Experiment gives Na2HAsO4(H2O)12 (monoclinic) a density of 1.72 g/cm³.
Experiment gives Zn2(PO4)(OH) (P-1, tarbuttite) a density of 4.12 g/cm³.
Experiment gives Hf (listed as specific gravity) a density of 13.31 g/cm³.
Experiments find that CdSe (hexagonal, point group 6mm) has a density of 5.67 g/cm³.
Experiments find that NiCl2(H2O)6 (C2/m) has a density of 1.93 g/cm³.
Experiment gives C (graphite) a density of 2.271 g/cm³.
Experiment gives Nd2PdO4 (I4/mmm, powder, X-ray density) a density of 7.654 g/cm³.
Experiment gives KNO3 (niter, orthorhombic, 299 K) a density of 2.104 g/cm³.
Experiment gives SrSn(PO4)2 (C2/c, X-ray density, 298 K) a density of 4.146 g/cm³.
Experiment gives PbCO3 (Pnma, cerussite) a density of 6.55 g/cm³.
Experiments find that Mo (fiber) has a density of 10.2 g/cm³.
Experiment gives LiBr (Fm-3m, NaCl type) a density of 3.463 g/cm³.
Experiments find that K0.5Rb0.5Cl (Fm-3m, rock salt, X-ray density, 300 K) has a density of 2.434 g/cm³.
Experiment gives K2Mg2(SO4)3 (langbeinite, 298 K) a density of 2.83 g/cm³.
Experiment gives NaIn(WO4)2 a density of 7.01 g/cm³.
Experiments find that Ba(Mn0.5Nb0.5)O3 (perovskite-type) has a density of 6.323 g/cm³.